Tl4SnSe4 exhibits a band gap of 1.5 eV.

Take the band gap of Cs2HgSn3S8 to be 2.72 eV.

Take the band gap of Cu2Sn3S7 to be about 0.93 eV.

Neodymium stannate is a wide-gap material with a band gap of approximately 3.5 eV.

Zinc metastannate (ZnSnO3) has a band gap of 3.5 eV.

It takes 2.24 eV to lift an electron across the band gap of Sr2SnSe3F2.